Zinc telluride (ZnTe) possesses a band gap of 2.26 eV. It takes 1.78 eV to lift an electron across the band gap of CsCdInTe₃.